Reported measurements

## Ce (γ, for Ce, 298 K)
Measured results
effective paramagnetic moment: 2.52 μB